Laboratory data

[measured] FeSe (monolayer, monolayer on SrTiO3/KTaO3, gap-closing temperature): superconducting temperature = 70 K
[measured] TlBa1.5La0.5CuO5: superconducting temperature = 32 K
[measured] ScMo6S7 (triclinic, upper end of transition, lower end 2.33 K): superconducting temperature = 2.67 K
[measured] Ga (α): superconducting temperature = 1.07 K